Task: give the experimental result for Cu (from measured thermal diffusivity and literature heat capacity, 298 K).
Answer: thermal conductivity 3.93 W/(cm K)

Q: What thermal conductivity has been measured for TaN (948.2 K)?
A: 0.0956 W/(cm K).

Q: What thermal conductivity has been measured for ThO2 (ceramic, sintered, density 9.525 g/cm3, not porosity-corrected, 343 K)?
A: 0.11 W/(cm K).

Task: give the experimental result for Pt0.8481Ir0.1519.
Answer: thermal conductivity 0.23 W/(cm K)

Task: give the experimental result for Ni (purity at least 99.9%, 70 K).
Answer: thermal conductivity 2.21 W/(cm K)

Task: give the experimental result for Hf (P63/mmc, polycrystal, hcp, 295 K).
Answer: thermal conductivity 0.22 W/(cm K)

Task: give the experimental result for Al2O3 (1000 K).
Answer: thermal conductivity 0.08 W/(cm K)

Task: give the experimental result for Ge (diamond, 300 K).
Answer: thermal conductivity 0.61 W/(cm K)

Task: give the experimental result for Al2O3 (R-3c, corundum, along 60 degrees to c, 591.5 K).
Answer: thermal conductivity 0.155 W/(cm K)

Task: give the experimental result for CuI (290 K).
Answer: thermal conductivity 0.017 W/(cm K)

Task: give the experimental result for Pd.
Answer: thermal conductivity 0.73 W/(cm K)

Q: What thermal conductivity has been measured for Cu (highly purified specimen, 600 K)?
A: 3.79 W/(cm K).

Task: give the experimental result for Mg (purity at least 99.9%, 100 K).
Answer: thermal conductivity 1.69 W/(cm K)

Task: give the experimental result for V (1000 K).
Answer: thermal conductivity 0.385 W/(cm K)

Task: give the experimental result for GaSb (F-43m, zincblende, pure, 100 K).
Answer: thermal conductivity 1.3 W/(cm K)

Q: What thermal conductivity has been measured for Mn (20 K)?
A: 0.0175 W/(cm K).

Q: What thermal conductivity has been measured for MgO (ceramic, 3-7% porosity, 1473 to 1673 K)?
A: 0.06 W/(cm K).

Task: give the experimental result for Cr (at least 99.9% pure, 800 K).
Answer: thermal conductivity 0.713 W/(cm K)

Task: give the experimental result for Al (at least 99.9% pure, 900 K).
Answer: thermal conductivity 2.13 W/(cm K)

Task: give the experimental result for C (Fd-3m, diamond, natural diamond, approximate).
Answer: thermal conductivity 22 W/(cm K)

Q: What thermal conductivity has been measured for C (Fd-3m, diamond, CVD)?
A: 24 W/(cm K).

Q: What thermal conductivity has been measured for Zr (purity at least 99.9%, 70 K)?
A: 0.403 W/(cm K).

Task: give the experimental result for Nb (2500 K).
Answer: thermal conductivity 0.943 W/(cm K)

Q: What thermal conductivity has been measured for NaCl (175 K)?
A: 0.11 W/(cm K).